| compound | spin-wave stiffness [meV Å²], measured |
|---|---|
| Fe0.65Ni0.35 (fcc, Invar, at 0 K) | 140 |
| Co2FeSi (Heusler, 298 K) | 705 |
| Fe0.405Co0.595Ti | 42 |
| Ni (fcc) | 550 |